Laboratory data

composition	activation energy of diffusion (measured) [eV]
GaSb (F-43m, zincblende, for Cd)	0.72
Si (neutral divacancy, n-type, for divacancy)	1.3
V (bcc, dilute limit, lower of two temperature ranges, for H)	0.045
CdS (fast component, for Zn, 993 to 1273 K)	0.66
Ag (dilute impurity, for Pb)	1.66
Fe (γ, for C)	1.5339
MgO (for Sr)	3.09
PbS (Pb excess 1e18 per cm3, for Pb, 773 to 1073 K)	1.5
CoO (self-diffusion, in air, for O)	3
Ti (β (bcc), low-temperature part of curved Arrhenius plot, near 1273 K, for Ti)	1.43
SiO2 (amorphous, film, Sb2O5 vapor source, O2+N2 ambient, for Sb)	8.75
Pb0.98Sn0.02 (for Pb)	0.98
Si (intrinsic Si, singly positive vacancy component, for B)	3.46
NiCr2O4 (spinel, for Fe)	2.65
MgO (for Ca)	2.76
GaP (for Mg, 973 to 1323 K)	1.4
Cu (for H)	0.4228
GaSb (for Te, 593 to 923 K)	1.2
Mg (P63/mmc, polycrystal, hcp, for Mg, 741 to 824 K)	1.38
Si (effective diffusion of interstitial Zn, plastically deformed Si, for Zn, 1143 to 1473 K)	1.85
Cu (for Ni)	2.446
ZnSe (for Se, 1133 to 1293 K)	2.5
GaSb (for Cu, 743 to 923 K)	0.9
Cu (for H)	0.387
CsI (for I, 678 to 833 K)	1.27
Zr (β, for H, 1143 to 1373 K)	0.37
ZrO2 (film, oxide layer on Zr, for O, 673 to 1173 K)	1.28
PbI2 (for Pb, 388 to 598 K)	1.29
InP (vacancy-related diffusion, for In)	3.9
KI (high-temperature region, for Ar)	0.3
Fe2O3 (polycrystal, α, oxygen pressure 0.16 atm, for O, 1173 to 1523 K)	3.38
Si (slow component, for Au, 973 to 1573 K)	2.05